According to lab measurements, TiZn2O4 (Fd-3m, H1_1 (spinel type)) has a unit cell of a = 8.45 Å.

In the laboratory, Sr0.5Th0.5VO4 (I41/amd, zircon type) shows a unit cell of a = 7.4 Å, c = 6.54 Å.

According to lab measurements, Pr26(Ni0.58Ga0.42)17 (Sm26(Co0.65Ga0.35)17 type) has a unit cell of a = 12.06 Å, c = 15.23 Å.

According to lab measurements, Ni3Al (polycrystal) has a unit cell of a = 3.57 Å.

According to lab measurements, CsCdTmTe3 (orthorhombic) has a unit cell of a = 4.46 Å, b = 16.82 Å, c = 11.7 Å.

In the laboratory, Pu (α (monoclinic)) shows a unit cell of a = 6.18 Å, b = 4.82 Å, c = 10.97 Å.

In the laboratory, Ca2Mn2Si4O11(OH)4(H2O)2 (ruizite, A2 setting) shows a unit cell of a = 11.98 Å, b = 6.17 Å, c = 9.05 Å.

According to lab measurements, Ag7.98Cu0.05As0.62Ge0.36Fe0.02S5.97 (spryite, 298 K) has a unit cell of a = 14.98 Å, b = 7.47 Å, c = 10.57 Å.

In the laboratory, Ti (P63/mmc, hcp) shows a unit cell of a = 2.95 Å, c = 4.71 Å.

In the laboratory, Ca3(PO4)2 (R3c, β-TCP) shows a unit cell of a = 10.44 Å, c = 37.4 Å.

In the laboratory, BN (fcc) shows a unit cell of a = 3.62 Å.

In the laboratory, ErB66 shows a unit cell of a = 23.33 Å.

In the laboratory, Ca (Fm-3m, cubic, phase identified in plasma-sprayed ZrO2-CaO coating) shows a unit cell of a = 5.59 Å.

In the laboratory, Mg3Si4O10(OH)2 (talc, monoclinic) shows a unit cell of a = 5.29 Å, b = 9.16 Å, c = 18.95 Å.

According to lab measurements, Ag2CdSnS4 (low-temperature orthorhombic, Cmc2_1, one of two possible indexings) has a unit cell of a = 12.16 Å, b = 7.05 Å, c = 6.66 Å.

In the laboratory, KEuGeS4 (monoclinic, 167 K) shows a unit cell of a = 6.51 Å, b = 6.65 Å, c = 8.6 Å.

According to lab measurements, CuZr2 (face-centered tetragonal) has a unit cell of a = 4.54 Å, c = 3.72 Å.

According to lab measurements, NH4Cl (Pm-3m, CsCl type (B2), phase below 457 K) has a unit cell of a = 3.87 Å.

According to lab measurements, Tl2CdNi(NO2)6 (J2_1 or related type) has a unit cell of a = 10.39 Å.

According to lab measurements, ZnSiAs2 has a unit cell of a = 5.61 Å.

According to lab measurements, (Ba0.85Sr0.15)(Ti0.85Zr0.15)O3 (ceramic, cubic perovskite, coexists with tetragonal phase, nominal composition) has a unit cell of a = 4.02 Å.

According to lab measurements, S (orthorhombic) has a unit cell of a = 10.4 Å, b = 12.9 Å, c = 24.5 Å.

According to lab measurements, H2Si2O5 (orthorhombic, prepared from KHSi2O5) has a unit cell of a = 7.47 Å, b = 11.94 Å, c = 4.91 Å.

According to lab measurements, ScAlCuO4 (R-3m, (1,1)-type) has a unit cell of a = 3.28 Å, c = 24.17 Å.

In the laboratory, Ru2MnSn (Fm-3m, L21, 298 K) shows a unit cell of a = 6.22 Å.

According to lab measurements, NbN (P63/mmc, ε, hexagonal) has a unit cell of a = 2.95 Å, c = 11.25 Å.

According to lab measurements, MoC (Fm-3m, B1) has a unit cell of a = 4.26 Å.

According to lab measurements, TlBa2Ca0.5Y0.5Cu2O7 (powder, tetragonal 1212) has a unit cell of a = 3.86 Å.

According to lab measurements, Pr2Co3Ge5 (Lu2Co3Si5 type) has a unit cell of a = 9.8 Å, b = 11.94 Å, c = 5.84 Å.

In the laboratory, RhP2 (arsenopyrite, 298 K) shows a unit cell of a = 5.74 Å.

According to lab measurements, Zn2SnO4 (spinel type) has a unit cell of a = 8.66 Å.

In the laboratory, V4AlC2.69 (MAX phase) shows a unit cell of a = 2.93 Å, c = 22.71 Å.